Researchers measured CdSe (A1, 77 K) and found that its zone-centre LO phonon is 214 cm⁻¹.